Measured properties

- Ne (Fm-3m, fcc, 4.2 K): unit cell (experimental) a = 4.43 Å
- Li0.9723Al0.0195Fe0.9846PO4 (powder, olivine, Al-doped, trace Cr, Mg and Ni, carbon-coated): unit cell (experimental) a = 10.314 Å, b = 6.014 Å, c = 4.692 Å
- Nb2O5 (T, orthorhombic): unit cell (experimental) c = 3.93 Å
- NdCrTiO5: unit cell (experimental) a = 7.56 Å, b = 8.67 Å, c = 5.8 Å